Experimental results

composition, source, reflectance [%]
"Ni (at 2250 nm, derived from optical constants, 298 K)", measured, 86
"Pb9Sb22S42 (P63, at 400 nm, zinkenite, R1, lower of anisotropic pair)", measured, 39
"PbS (Fm-3m, at 584 nm, galena)", measured, 42
Cs (at 413 nm), measured, 25
"CoSbS (Pbca, at 640 nm, paracostibite, R1, natural mineral)", measured, 50
"Zn (at 6750 nm, cast)", measured, 97
"Cu (at 2000 nm, polished surface, near-normal incidence)", measured, 96
"PtSn (P63/mmc, at 400 nm, niggliite, R2, higher of two polarisations, natural mineral)", measured, 55
"Ag1.18Cu0.82S (at 400 nm, mckinstryite, R2, polished section)", measured, 31
"KCl (at 250 nm, 298 K)", measured, 5
"AsS (at 589 nm, realgar)", measured, 21
"Fe3O4 (Fd-3m, at 546 nm, magnetite)", measured, 20